Au5Sn
Band gap: 0 eV

Au2Al
Band gap: 0 eV